Laboratory data

Pb9As4S15 (R3m, gratonite, calculated from cell) | experimental | density 6.17 g/cm³